[measured] Pd4Al3Si (P213, B20): unit cell = a = 4.83 Å